Experimental results

- KCl (3p, for K): core-level binding energy (experimental) 17.7 eV
- MoO3 (powder, 3d5/2, Au 4f7/2 at 84.0 eV, for Mo, 77 K): core-level binding energy (experimental) 231.9 eV
- Cr (L2 (2p1/2), for Cr): core-level binding energy (experimental) 583.7 eV
- YFe2 (3d5/2, relative to Fermi level, for Y): core-level binding energy (experimental) 155.1 eV
- KI (2p1/2, relative to conduction band bottom, for K): core-level binding energy (experimental) 299 eV
- Fe0.35Co0.35Ge0.30 (amorphous, film, 2p3/2, Fe3+ component, for Fe): core-level binding energy (experimental) 710.7 eV
- Fe2O3 (R-3c, film, hematite, 2p3/2, for Fe): core-level binding energy (experimental) 710.9 eV
- C (amorphous, film, ta-C, 1s, peak centre, undoped, for C): core-level binding energy (experimental) 285.1 eV
- Ge (3d, for Ge): core-level binding energy (experimental) 29.2 eV
- Dy (5s, for Dy): core-level binding energy (experimental) 49.9 eV
- Pt0.2Au0.8 (4f7/2, for Au): core-level binding energy (experimental) 84 eV
- PdF2 (P42/mnm, rutile, 3d5/2, for Pd): core-level binding energy (experimental) 337.7 eV
- Zn (2p3/2, for Zn): core-level binding energy (experimental) 1021.4 eV
- (Al0.35Ga0.65)2O3 (film, Ga 2p3/2, for Ga): core-level binding energy (experimental) 1118.3 eV
- Al2SiO5 (Pnma, sillimanite, Al 2p, tetrahedral Al site, for Al): core-level binding energy (experimental) 74 eV
- NaCl (3s, for Cl): core-level binding energy (experimental) 16.8 eV
- SiO2 (film, 2p, in mixed tribofilm, for Si): core-level binding energy (experimental) 103.2 eV
- Cu2O (1s, C1s at 285.0 eV, for O): core-level binding energy (experimental) 530.9 eV
- Pd0.138Ag0.862 (3d5/2, for Pd): core-level binding energy (experimental) 334.8 eV
- ZnO (film, wurtzite, O 1s, lattice oxygen component, Ga-doped (GZO) on glass, for O): core-level binding energy (experimental) 530.21 eV
- Se (Se 3p3/2, metallic Se, for Se): core-level binding energy (experimental) 161.9 eV
- WO3 (film, hexagonal, 1s, C 1s reference 284.6 eV, for O): core-level binding energy (experimental) 530.68 eV
- Si (2p, bulk substrate, for Si): core-level binding energy (experimental) 99.5 eV
- CuSO4 (2p3/2, for S): core-level binding energy (experimental) 169.1 eV